Values from experiment

Sr (sublimation energy, 0 K) by measurement -> cohesive energy 39 kcal/mol
Ca by measurement -> cohesive energy 43 kcal/mol
InP (four-coordinate structure) by measurement -> cohesive energy 155 kcal/mol
W (Im-3m, A2, heat of sublimation at 298 K, 298 K) by measurement -> cohesive energy 203 kcal/mol
Cu (heat of atomization at 298 K, 298 K) by measurement -> cohesive energy 81 kcal/mol
Cd (heat of atomization from standard state, 298 K) by measurement -> cohesive energy 27 kcal/mol
V (Im-3m, bcc, heat of sublimation) by measurement -> cohesive energy 123 kcal/mol
Be (heat of sublimation to free atoms, 298 K) by measurement -> cohesive energy 77 kcal/mol